{"formula": "Tl0.87Ba1.5La0.5CuO4.59 (polycrystal, tetragonal, as quenched)", "source": "measured", "superconducting temperature [K]": 40}
{"formula": "Ti (zero magnetic field)", "source": "measured", "superconducting temperature [K]": 0.4}
{"formula": "MoC (Fm-3m, B1, NaCl type)", "source": "measured", "superconducting temperature [K]": 14.3}
{"formula": "Re0.92V0.08 (A3)", "source": "measured", "superconducting temperature [K]": 6.8}
{"formula": "Zn", "source": "measured", "superconducting temperature [K]": 0.855}
{"formula": "CRu (CW type)", "source": "measured", "superconducting temperature [K]": 2}
{"formula": "B0.17C0.83 (amorphous, film, Q-carbon, approximate, 17% B, nanosecond laser melted and quenched)", "source": "measured", "superconducting temperature [K]": 36}
{"formula": "TiN0.84 (Fm-3m, B1 (NaCl type))", "source": "measured", "superconducting temperature [K]": 1.2}
{"formula": "Nb0.055Mo0.301Re0.187Ru0.383Rh0.074 (hcp)", "source": "measured", "superconducting temperature [K]": 6.69}
{"formula": "YBa2Cu3O7 (film, approximate; epitaxial on CeO2-buffered YSZ)", "source": "measured", "superconducting temperature [K]": 90}
{"formula": "Nd1.865Ce0.135CuO4 (film, onset of transition, (1-10) film on SrTiO3, optimally annealed)", "source": "measured", "superconducting temperature [K]": 12.8}
{"formula": "LaRh3B2 (P6/mmm, CeCo3B2 type)", "source": "measured", "superconducting temperature [K]": 2.7}
{"formula": "YBa2Cu3O7 (film, approximate typical value, c-axis-oriented sputtered film)", "source": "measured", "superconducting temperature [K]": 90}
{"formula": "YBa2Cu3O7", "source": "measured", "superconducting temperature [K]": 90}
{"formula": "Nb3Rh0.95Co0.05 (Pm-3n, Cr3Si type)", "source": "measured", "superconducting temperature [K]": 1.96}
{"formula": "SmBa2Cu3O7 (onset)", "source": "measured", "superconducting temperature [K]": 96.5}
{"formula": "Pr0.5Ca0.5Ba2Cu3O7 (polycrystal, orthorhombic 123, oxygen content undetermined, O7 nominal; synthesised at 5 GPa under high oxygen pressure)", "source": "measured", "superconducting temperature [K]": 52}
{"formula": "K3C60 (onset of diamagnetic response)", "source": "measured", "superconducting temperature [K]": 19.3}
{"formula": "Nb55Ir45 (amorphous)", "source": "measured", "superconducting temperature [K]": 4.59}
{"formula": "Co0.5Ni0.5Zr2 (I4/mcm, C16)", "source": "measured", "superconducting temperature [K]": 3.1}
{"formula": "BaFe2(As0.6P0.4)2 (film, zero resistance, nominal target composition, epitaxial on MgO)", "source": "measured", "superconducting temperature [K]": 24}
{"formula": "Al (film, 4.2 nm thick film, enhanced over bulk; approximate)", "source": "measured", "superconducting temperature [K]": 2.7}
{"formula": "YBa2Cu3O7 (ceramic, orthorhombic, zero-resistance end point)", "source": "measured", "superconducting temperature [K]": 92}
{"formula": "YBa2Cu3O7 (nominal composition, not exactly stoichiometric)", "source": "measured", "superconducting temperature [K]": 92}